Values from experiment

Sr2FeMoO6 (powder, double perovskite, 3d5/2, Mo6+ component, unannealed, slightly oxygen-deficient, for Mo) | experimental | core-level binding energy 232.51 eV
As (3p3/2, for As) | experimental | core-level binding energy 141.2 eV
Cd (3d5/2, for Cd) | experimental | core-level binding energy 404.5 eV
Se (3s, relative to valence band top, for Se) | experimental | core-level binding energy 229.6 eV
Au (4f7/2, calibration reference value, for Au) | experimental | core-level binding energy 83.95 eV
CuInSe2 (film, 3d5/2, for In) | experimental | core-level binding energy 444.5 eV
FeP (Fe 3p, C 1s reference 285 eV, for Fe) | experimental | core-level binding energy 54.8 eV
Pt (4f5/2, for Pt) | experimental | core-level binding energy 74.7 eV